Task: give the experimental result for Co(NH3)6Cl3.
Answer: density 1.707 g/cm³

Q: What density has been measured for FeAl2(PO4)2(OH)2(H2O)6 (vauxite)?
A: 2.39 g/cm³.

Task: give the experimental result for Mg(NH4)2(SO4)2(H2O)6 (boussingaultite).
Answer: density 1.72 g/cm³

Task: give the experimental result for V2O5 (293 K).
Answer: density 3.32 g/cm³